Reported measurements

## SrSO4 (celestite)
Experimental results
heat capacity: 100 J/(mol K)